formula & method & transverse speed of sound [m/s] \\
\hline
Zn & experiment & 2450 \\
Al68.7Pd21.7Mn9.6 (icosahedral quasicrystal) & experiment & 3590 \\
Fe & experiment & 3200 \\
Si (polarised in (111) plane, along [111]) & experiment & 5080 \\